When PuAs is measured, the density is 10.39 g/cm³.

Researchers measured PuZn2 (Fd-3m, Cu2Mg type, from X-ray cell) and found that its density is 10.54 g/cm³.

Researchers measured Cu5FeS4 (low-bornite (tetragonal), natural specimen, 298 K) and found that its density is 5.091 g/cm³.

When CaMgSi2O6 (diopside) is measured, the density is 3.3 g/cm³.

Researchers measured Ag and found that its density is 10.45 g/cm³.

Researchers measured CaZrSi3O9(H2O)2 (P63/mmc, calcium catapleiite) and found that its density is 2.77 g/cm³.

When AlSb (300 K) is measured, the density is 4.26 g/cm³.

When Cu2SiS3 (hexagonal (wurtzite), experimental, not X-ray) is measured, the density is 3.81 g/cm³.